composition, source, hyperfine field [kOe]
"EuO (Fm-3m, rock-salt, saturation value, Eu2+, Eu-151, for Eu)", experimental, 300
"K2FeO4 (for Fe, 1.6 K)", experimental, 142
"Y2Fe17N2.6 (6c-equivalent site, for Fe, 85 K)", experimental, 374
"Ti0.72Fe2.28O4 (Fd-3m, spinel, Fe2+, subspectrum 2, for Fe, 4.2 K)", experimental, 418
"Fe2PO5 (I41/amd, β, filled lipscombite structure, Fe(II) sextet, approximate, for Fe, 4.2 K)", experimental, 400